## Dy3Ni7B2 (P63/mmc, for Ni)
Experimental results
effective paramagnetic moment: 1.31 μB

## NaTiS2 (R-3m, α-NaFeO2 type, for Ti, 293 K)
Experimental results
effective paramagnetic moment: 0.8 μB

## Co3B2O6 (Pnnm, for Co)
Experimental results
effective paramagnetic moment: 5.29 μB

## Sm3Co11B4 (P6/mmm, for Co)
Experimental results
effective paramagnetic moment: 2.32 μB

## Na3FeF6 (for Fe)
Experimental results
effective paramagnetic moment: 5.85 μB

## Mn3ZnN (antiperovskite, for Mn)
Experimental results
effective paramagnetic moment: 2.87 μB

## Gd (α, for Gd, 298 K)
Experimental results
effective paramagnetic moment: 7.98 μB

## Fe0.830Al0.170 (for Fe, 1350 to 1500 K)
Experimental results
effective paramagnetic moment: 3.29 μB

## ErAl2 (for Er)
Experimental results
effective paramagnetic moment: 9.56 μB

## Na2CuF4 (from Curie-Weiss law, for Cu)
Experimental results
effective paramagnetic moment: 1.98 μB

## Bi2CuO4 (amorphous, melt-quenched powder, static field 10 kOe, for Cu)
Experimental results
effective paramagnetic moment: 1.5 μB

## Ho3Ni7B2 (P63/mmc, for Ni)
Experimental results
effective paramagnetic moment: 1.11 μB

## FeCO3 (R-3c, calcite, for Fe)
Experimental results
effective paramagnetic moment: 5.3 μB

## VBr2(H2O)4 (for V, 82 K)
Experimental results
effective paramagnetic moment: 3.8 μB

## (NH4)2Fe(SO4)2(H2O)6 (for Fe)
Experimental results
effective paramagnetic moment: 5.55 μB

## GdZn2 (Imma, KHg2 type, for Gd)
Experimental results
effective paramagnetic moment: 8.48 μB

## Ca6FeN5 (Curie-Weiss fit above 50 K, for Fe)
Experimental results
effective paramagnetic moment: 4.03 μB

## Mn2O3 (γ, for Mn)
Experimental results
effective paramagnetic moment: 4.12 μB

## K2MnO4 (for Mn, 90 K)
Experimental results
effective paramagnetic moment: 1.69 μB

## CuSO4(H2O)5 (for Cu)
Experimental results
effective paramagnetic moment: 1.92 μB

## Ni2GeO4 (for Ni)
Experimental results
effective paramagnetic moment: 3.24 μB

## Ni(NH3)6Br2 (for Ni)
Experimental results
effective paramagnetic moment: 3.23 μB

## PuAl2 (Fd-3m, MgCu2 type, for Pu)
Experimental results
effective paramagnetic moment: 1 μB

## YBa2Cu3O6.34 (polycrystal, tetragonal, fit includes temperature-independent susceptibility, for Cu)
Experimental results
effective paramagnetic moment: 0.37 μB